Measured properties

Measurements on Pd (Fm-3m, fcc) yield a heat of fusion of 4.2 kcal/mol.
Measurements on H4P2O6 yield a heat of fusion of 8.3 kcal/mol.
Measurements on Sn (A5) yield a heat of fusion of 1.7 kcal/mol.
Measurements on LiClO4 yield a heat of fusion of 5 kcal/mol.
Measurements on LiH yield a heat of fusion of 5 kcal/mol.